Task: give the experimental result for Na2Se (Fm-3m, CaF2 type).
Answer: density 2.6 g/cm³

Task: give the experimental result for Ca3Al2O6(H2O)6 (isometric).
Answer: density 2.5 g/cm³

Q: What density has been measured for Rb2TeCl6 (Fm-3m, K2PtCl6 type, 298 K)?
A: 3.1 g/cm³.

Q: What density has been measured for Te (293 K)?
A: 6.2 g/cm³.